Experimental results

composition & method & unit cell \\
\hline
Au0.25Sb0.75 (Pm-3m, simple cubic, metastable phase) & experiment & a = 2.93 Å \\
Ba3.6Sr0.9Nd9Ti18O54 (ceramic) & experiment & a = 12.197 Å, b = 22.319 Å \\
GdCo0.8Cu4.2 & experiment & a = 5.03 Å, c = 4.08 Å \\
ZnCo2O4 (Fd-3m, spinel) & experiment & a = 8.047 Å \\
YbFeZn2O5 (P63/mmc, (1,2)-type) & experiment & a = 3.391 Å, c = 22.05 Å \\
EuNb4O11 (tetragonal) & experiment & a = 52.53 Å, c = 7.65 Å \\
Ho2WO2.83N2.11 (Fm-3m, powder, defect fluorite) & experiment & a = 5.221 Å \\
TcTe2 (monoclinic) & experiment & a = 12.522 Å, b = 7.023 Å, c = 13.828 Å \\
NiSi & experiment & a = 5.62 Å, b = 5.18 Å, c = 3.34 Å \\
Zn3As2 (tetragonal) & experiment & a = 8.316 Å, c = 11.76 Å \\
SrNH (cubic) & experiment & a = 5.461 Å \\
Sc2FeRu2Rh3B2 (P4/mbm, 298 K) & experiment & a = 9.349 Å, c = 3.019 Å \\
TaCl5 (monoclinic) & experiment & a = 18.3 Å, b = 17.98 Å, c = 5.886 Å \\
NdFeO3 (powder, 293 K) & experiment & a = 5.452 Å, c = 7.767 Å \\
Hf2Pt (Fd-3m, Ti2Ni type) & experiment & a = 12.461 Å \\
LiCoVO4 (spinel) & experiment & a = 8.28 Å \\
MgGeF6(H2O)6 (R-3) & experiment & a = 9.56 Å, c = 9.76 Å \\
Th0.78B6 (Pm-3m, CaB6 type) & experiment & a = 4.112 Å \\
Sr0.88Ca0.12Li0.25Nb0.75O3 (ceramic, perovskite) & experiment & a = 3.998 Å \\
Bi4LaTa3O15 (Aurivillius m=1.5, orthorhombic) & experiment & a = 5.476 Å, b = 5.478 Å \\
As (black phosphorus type, orthorhombic) & experiment & a = 3.62 Å \\
GeCo2O4 (Fd-3m, spinel) & experiment & a = 8.317 Å \\
K3CrO8 (I-42m, tetragonal) & experiment & a = 6.71 Å, c = 7.62 Å \\
YOsB2 (orthorhombic LuRuB2 type) & experiment & a = 5.905 Å, b = 5.299 Å, c = 6.391 Å \\
PbPr2S4 (I-43d, cubic, Th3P4 type) & experiment & a = 8.675 Å \\
Sn1.11S (film, herzenbergite, made at 300 C, Pbnm setting) & experiment & a = 4.324 Å, b = 11.236 Å, c = 3.986 Å \\
Zn (P63/mmc, hcp, along a) & experiment & a = 2.66 Å \\
U (β, high-temperature phase) & experiment & c = 5.656 Å \\
EuF3 (P-3c1, trigonal high-temperature) & experiment & a = 6.92 Å, c = 7.09 Å \\
BaFeSi4O10 (gillespite) & experiment & a = 7.495 Å, c = 16.05 Å \\
Cu2SnS3 (cubic) & experiment & a = 5.43 Å \\
Li0.045Co0.955O (Fm-3m, NaCl type) & experiment & a = 4.244 Å \\